Some typical values of the band-gap energy are 2.3 eV for UO₃ and 0 eV for U₂Co₃Si₅.